Values from experiment

Measurements on B2O3 (crystalline) yield a heat of fusion of 23.01 kJ/mol.
By experiment, one obtains for P4S7 a heat of fusion of 36.61 kJ/mol.
By experiment, one obtains for MoO2Cl2 a heat of fusion of 17 kJ/mol.
Measurements on Ga yield a heat of fusion of 5.656 kJ/mol.
By experiment, one obtains for TaCl5 a heat of fusion of 37.66 kJ/mol.
By experiment, one obtains for GeSb2Te4 a heat of fusion of 142 kJ/mol.
By experiment, one obtains for Al a heat of fusion of 10.76 kJ/mol.
By experiment, one obtains for BeBr2 (orthorhombic) a heat of fusion of 9.8 kJ/mol.
Measurements on BeO (hexagonal) yield a heat of fusion of 71.217 kJ/mol.
Measurements on GaAs yield a heat of fusion of 97.1 kJ/mol.
Measurements on Ga2Se3 (1293 K) yield a heat of fusion of 48.1 kJ/mol.
Measurements on NH3 (solid) yield a heat of fusion of 5.94 kJ/mol.